formula & method & unit cell \\
\hline
AcF3 (D0_6) & experiment & a = 4.27 Å, c = 7.53 Å \\
EuMnO3 (orthorhombic perovskite, quenched from 1400 C in air) & experiment & a = 5.336 Å, b = 5.842 Å, c = 7.451 Å \\
CoSe (P63/mmc, B8_1) & experiment & a = 3.613 Å, c = 5.3 Å \\
Al9Fe2 (monoclinic) & experiment & a = 8.69 Å, b = 6.35 Å, c = 6.32 Å \\
RbTiOPO4 & experiment & b = 6.509 Å \\
Y0.9Ba2.1Cu3O6 (P4/mmm, tetragonal) & experiment & a = 3.872 Å, c = 11.738 Å \\
Ca(Y0.5Ta0.5)O3 (monoclinic) & experiment & a = 4.03 Å, b = 4.02 Å, c = 4.03 Å \\
Mg(OH)2 (P-3m1, brucite type) & experiment & c = 4.766 Å \\